Measured properties

Measurements on NiTiF6(H2O)6 (NiSnCl6(H2O)6 type, trigonal) yield a Curie temperature of 0.18 K. By experiment, one obtains for Cr0.05Co0.95S2 a Curie temperature of 170 K. Measurements on Sc0.756In0.244 (nominal Sc3In with 24.4% In; itinerant ferromagnet) yield a Curie temperature of 6.3 K. Measurements on Sr2FeMoO6 (polycrystal, in 0.05 T; partial B-site antisite disorder) yield a Curie temperature of 417 K. By experiment, one obtains for HoRh2 a Curie temperature of 17 K. Measurements on NdFe12B6 (first-order transition, metastable phase, impure sample) yield a Curie temperature of 205 K. By experiment, one obtains for BaIrO3 (C2/m, 9R, approximate) a Curie temperature of 180 K. By experiment, one obtains for Co2ZrAl (Fm-3m, L21 Heusler) a Curie temperature of 185 K. Measurements on FeRh (Pm-3m, CsCl type, near-equiatomic; ferromagnetic phase above about 350 K) yield a Curie temperature of 680 K. By experiment, one obtains for Sm2Fe17N3 a Curie temperature of 755 K. Measurements on La0.52Dy0.15Pb0.33MnO3 yield a Curie temperature of 190 K. By experiment, one obtains for Mn5Ge3 (P63/mcm, polycrystal, D8_8 type, approximate, in 1 kOe field) a Curie temperature of 296 K. By experiment, one obtains for Fe3(PO4)2(H2O)4 (P21/c, ludlamite) a Curie temperature of 15.1 K. By experiment, one obtains for Dy (bulk, transition from helical antiferromagnet to ferromagnet) a Curie temperature of 85 K. Measurements on CoSe0.25S1.75 (approximate) yield a Curie temperature of 40 K. By experiment, one obtains for Fe50Co48V2 a Curie temperature of 1253 K. Measurements on La0.667Sr0.333MnO3 yield a Curie temperature of 365 K. By experiment, one obtains for Gd0.4Ho0.6Co5 a Curie temperature of 1010 K. By experiment, one obtains for Yb3Fe5O12 (Ia-3d, garnet) a Curie temperature of 548 K. Measurements on Au80V13Fe7 yield a Curie temperature of 67 K. Measurements on Er0.8Pr0.2 (polycrystal) yield a Curie temperature of 33.5 K. Measurements on Nd2Co12Si2B yield a Curie temperature of 487 K. Measurements on LaMnO3.07 (quasi-ferromagnetic insulator) yield a Curie temperature of 150 K. Measurements on La0.55Ca0.45MnO3 yield a Curie temperature of 234 K. By experiment, one obtains for La0.8Ca0.2MnO3 (perovskite) a Curie temperature of 198 K. Measurements on YCoFe3B yield a Curie temperature of 674 K. By experiment, one obtains for Ni99.3Co0.5 (polycrystal) a Curie temperature of 630 K. By experiment, one obtains for Dy (ferromagnetic to helical transition) a Curie temperature of 88 K. Measurements on CrS1.194 yield a Curie temperature of 305 K. By experiment, one obtains for LaBaCo2O6 (ordered perovskite) a Curie temperature of 174 K. By experiment, one obtains for HoMo6S8 a Curie temperature of 0.67 K. By experiment, one obtains for Ga0.948Mn0.052As (film, annealed at 260 C for 2 h, 30 nm thick) a Curie temperature of 116 K.